Measured properties

Fe3Al2(SiO4)3 (at 550 nm, garnet (almandine)) was studied experimentally, and its refractive index equals 1.8.

HgCl2 (at 589 nm, lower of two listed values) was studied experimentally, and its refractive index equals 1.72.

Al(OH)3 (powder, commercial grade, mean index) was studied experimentally, and its refractive index equals 1.57.

As measured, Ca2Nb2O7 (monoclinic 2, least principal value) is found to have a refractive index of 1.97.

As measured, Li2Si2O5 (approximate) is found to have a refractive index of 1.55.

As measured, WO3 (film, at 550 nm) is found to have a refractive index of 2.2.

CdGeAs2 (at 10000 nm, in the basal plane, 298 K) was studied experimentally, and its refractive index equals 3.5078.

As measured, SiO2 (amorphous, film, stoichiometric photo-CVD film) is found to have a refractive index of 1.46.

Tl2Co(SeO4)2(H2O)6 (at 589 nm, least principal value) was studied experimentally, and its refractive index equals 1.6442.

As measured, ZnS (film, at 1500 nm, indicative, varies with preparation) is found to have a refractive index of 2.234.

As measured, Be2(AsO4)(OH)(H2O)4 (at 589 nm, bearsite, greatest principal value) is found to have a refractive index of 1.502.

As measured, LiAlO2 (at 589 nm, along c) is found to have a refractive index of 1.606.